compound & method & cohesive energy [eV per atom] \\
\hline
F (solid, at 298.15 K or melting point, whichever is lower) & experiment & 0.867 \\
BN (tetrahedrally bonded form) & experiment & 6.68 \\
Cr (heat of sublimation to atoms) & experiment & 4.1 \\
Al (Fm-3m, fcc, 298 K) & experiment & 3.1 \\
Dy (P63/mmc, hcp) & experiment & 2.9 \\
SiO2 & experiment & 6.43 \\
Ag (sublimation energy) & experiment & 2.97 \\
Pu (α) & experiment & 3.6 \\
Au (tabulated as surface binding energy, taken equal to cohesive energy) & experiment & 3.81 \\
Kr (Fm-3m, fcc) & experiment & 0.11 \\
Rb (0 K) & experiment & 0.86 \\
I (enthalpy of atomisation at 298 K, not 0 K, 298 K) & experiment & 1.1065 \\
Sb2Te3 & experiment & 2.53 \\
Ir & experiment & 6.93 \\
Pt (heat of atomization) & experiment & 5.85 \\
Sb & experiment & 2.7 \\
TiC (Fm-3m, NaCl type) & experiment & 7.15 \\
Na (heat of sublimation) & experiment & 1.1 \\
FeS (P63/mmc, NiAs type) & experiment & 4.14 \\
ZrO2 & experiment & 7.6 \\
Li (heat of sublimation) & experiment & 1.61 \\
Ca (heat of sublimation at 298 K, 298 K) & experiment & 1.83 \\
Cs (sublimation energy at 0 K, 0 K) & experiment & 0.813 \\
InP (F-43m, zincblende) & experiment & 3.36 \\
LiI (Fm-3m, NaCl structure) & experiment & 2.77 \\
Ti2O3 & experiment & 6.641 \\
Mg (heat of atomization) & experiment & 1.52 \\
Sn (I41/amd, β) & experiment & 3.12 \\
Er (standard sublimation enthalpy) & experiment & 3.06 \\
Sb2Se3 & experiment & 2.82 \\
N (solid) & experiment & 4.92 \\
Pd (fcc) & experiment & 3.936 \\